Laboratory data

Task: give the experimental result for Cu10Bi12S23 (cuprobismutite).
Answer: unit cell a = 17.51 Å, b = 3.91 Å, c = 15.26 Å